Measured properties

Ni0.776Fe0.224 (78.5 wt% Ni permalloy) | experimental | Curie temperature 600 °C
Li0.8375Zn0.025Fe1.2875Mn0.02Ti0.7Al0.15O4 (ceramic) | experimental | Curie temperature 188 °C
Co0.925Ti0.075 (solid solution) | experimental | Curie temperature 908 °C
Fe3Al (ordered cubic) | experimental | Curie temperature 500 °C
Ba3Zn2Fe24O41 | experimental | Curie temperature 357 °C
Ni (approximate) | experimental | Curie temperature 350 °C
Fe (α, bcc) | experimental | Curie temperature 771 °C
Ni0.78Fe0.22 | experimental | Curie temperature 600 °C